compound, source, core-level binding energy [eV]
"Mg2Cu (2p, relative to Fermi level, for Mg)", measured, 49.8